AuIn is metallic, so its gap is 0 eV.

UAuCu₄ has no gap: it is a metal.